{"formula": "Cr2Nb (P63/mmc, C14)", "source": "experimental", "density [g/cm³]": 7.6}
{"formula": "GaP (300 K)", "source": "experimental", "density [g/cm³]": 4.1297}
{"formula": "CaWO4 (I41/a, scheelite, calculated from X-ray cell)", "source": "experimental", "density [g/cm³]": 6.09}
{"formula": "KAlSi3O8 (orthoclase, given as specific gravity)", "source": "experimental", "density [g/cm³]": 2.6}
{"formula": "Co(NH3)3(NO2)3", "source": "experimental", "density [g/cm³]": 1.99}
{"formula": "PbF4 (tetragonal, 298 K)", "source": "experimental", "density [g/cm³]": 6.7}
{"formula": "Mg6Al2(OH)18(H2O)4 (R-3m, meixnerite, from X-ray cell)", "source": "experimental", "density [g/cm³]": 1.953}
{"formula": "Si3N4 (ceramic, hot-pressed)", "source": "experimental", "density [g/cm³]": 3.1}
{"formula": "LaBr3 (Ce-doped scintillator)", "source": "experimental", "density [g/cm³]": 5.1}
{"formula": "Nb (Im-3m, bcc (A2), 293 K)", "source": "experimental", "density [g/cm³]": 8.578}
{"formula": "MnO2 (P42/mnm, β (pyrolusite), well-crystallised polianite)", "source": "experimental", "density [g/cm³]": 5.06}
{"formula": "EuGeS3 (triclinic, experimental density)", "source": "experimental", "density [g/cm³]": 4.22}